Measured properties

As measured, MnO (nonstoichiometric, undoped, drift, 1473 K) is found to have a hole mobility of 0.15 cm²/(V s).
Sb2Se3 (drift) was studied experimentally, and its hole mobility equals 45 cm²/(V s).
PbTe (cubic) was studied experimentally, and its hole mobility equals 840 cm²/(V s).
Cs2SnI6 (1e+14 carriers per cm³, p-type, doped with SnI2, Hall) was studied experimentally, and its hole mobility equals 42 cm²/(V s).
As measured, SiO2 (amorphous, film, approximate) is found to have a hole mobility of 2e-05 cm²/(V s).
CoO (Li-doped, exhaustion region, drift, 1200 K) was studied experimentally, and its hole mobility equals 0.25 cm²/(V s).
C (Fd-3m, diamond, high-purity undoped, microwave plasma CVD, drift, 500 K) was studied experimentally, and its hole mobility equals 1000 cm²/(V s).
GaSb (300 K) was studied experimentally, and its hole mobility equals 680 cm²/(V s).
InSb (highest reliable value, 298 K) was studied experimentally, and its hole mobility equals 750 cm²/(V s).
As measured, C (Fd-3m, diamond, natural, high-resistivity, drift) is found to have a hole mobility of 2100 cm²/(V s).
As measured, B is found to have a hole mobility of 2 cm²/(V s).
C (Fd-3m, diamond, 500 K) was studied experimentally, and its hole mobility equals 1000 cm²/(V s).
As measured, Sb2Te3 (298 K) is found to have a hole mobility of 300 cm²/(V s).
As measured, InAs (F-43m, zincblende, carrier density below 1e15 cm-3, 300 K) is found to have a hole mobility of 480 cm²/(V s).
Si (high purity, 300 K) was studied experimentally, and its hole mobility equals 480 cm²/(V s).
Ge (film, p-type evaporated film, 0.2 um thick) was studied experimentally, and its hole mobility equals 33 cm²/(V s).
ZnGeP2 (1e+11 carriers per cm³, 298 K) was studied experimentally, and its hole mobility equals 20 cm²/(V s).
As measured, GaAs (film, 4.6e+14 carriers per cm³, p-type LPE layer, 27 um thick, before Cu diffusion, Hall, 300 K) is found to have a hole mobility of 401 cm²/(V s).
As measured, GaAs (9.9e+16 carriers per cm³, p-type, Cu-diffused at 850 C for 12 h, horizontal Bridgman, Hall, 300 K) is found to have a hole mobility of 242 cm²/(V s).
Ge (bulk, undoped, 298 K) was studied experimentally, and its hole mobility equals 1900 cm²/(V s).
As measured, GaN (P63mc, wurtzite, 300 K) is found to have a hole mobility of 30 cm²/(V s).
Cu2ZnSnS4 (film, 1.7e+19 carriers per cm³, p-type, electrodeposited) was studied experimentally, and its hole mobility equals 5.23 cm²/(V s).
Te (γ-Se type) was studied experimentally, and its hole mobility equals 560 cm²/(V s).
PbTe (1.1e+19 carriers per cm³, p-type, Tl-doped, 0.1 mole % in mixture, Hall, 77 K) was studied experimentally, and its hole mobility equals 5800 cm²/(V s).
Ge (largest measured, nearly pure, 300 K) was studied experimentally, and its hole mobility equals 1820 cm²/(V s).
Sr3Sc2O5Cu2S2 (undoped) was studied experimentally, and its hole mobility equals 150 cm²/(V s).
As measured, InAs (F-43m, zincblende, 300 K) is found to have a hole mobility of 200 cm²/(V s).
As measured, C60 (film, fullerene, oxygen-free, drift, 298 K) is found to have a hole mobility of 0.0001 cm²/(V s).
As measured, Cu29.66Zn9.88Sn11.60Mg2.39S10.23Se36.24 (film, 9.2e+17 carriers per cm³, kesterite, p-type, composition from EDS, Hall, 298 K) is found to have a hole mobility of 1.09 cm²/(V s).
As measured, Si (film, 1e+16 carriers per cm³, p-type, 1.0 um (100) film on (100) spinel, Hall) is found to have a hole mobility of 80 cm²/(V s).
As measured, MgO (1700 K) is found to have a hole mobility of 8 cm²/(V s).
TlSe (298 K) was studied experimentally, and its hole mobility equals 20 cm²/(V s).